Laboratory data

As measured, GaSb (F-43m, sphalerite, calorimetric, 120 K) is found to have a Debye temperature of 291 K. As measured, Pb (calorimetric, 300 K) is found to have a Debye temperature of 93 K. Zr (resistivity) was studied experimentally, and its Debye temperature equals 288 K. As measured, O (solid) is found to have a Debye temperature of 91 K. As measured, Mg (fitted to entropy at T, calorimetric, 80 K) is found to have a Debye temperature of 322 K. S (α, orthorhombic, 40 K) was studied experimentally, and its Debye temperature equals 250 K. GdS (Fm-3m, NaCl structure, from measured elastic constants, elastic) was studied experimentally, and its Debye temperature equals 325 K. Ru (from fit below 22 K, calorimetric) was studied experimentally, and its Debye temperature equals 505 K. NbC0.770 (calorimetric) was studied experimentally, and its Debye temperature equals 500 K. As measured, Pt (from specific heat at moderately high temperatures, calorimetric) is found to have a Debye temperature of 220 K. As measured, YFe2 (crystalline, Debye fit to recoilless fraction and centre shift) is found to have a Debye temperature of 350 K. Ru (low-temperature limit, calorimetric, 0 K) was studied experimentally, and its Debye temperature equals 600 K. Bi1.6Pb0.4Sr1.6Ba0.4Ca2Cu3O10 (ceramic, Bi-2223, orthorhombic, approximate single-Debye fit at 120-230 K; Cp derived from thermal conductivity and diffusivity; oxygen content assumed, calorimetric, 120 to 230 K) was studied experimentally, and its Debye temperature equals 510 K. AuCu3 (low-temperature limit, calorimetric) was studied experimentally, and its Debye temperature equals 285 K. Pu (Im-3m, powder, ε, diffraction) was studied experimentally, and its Debye temperature equals 71 K. As measured, Gd (from measurements near half the Debye temperature) is found to have a Debye temperature of 160 K.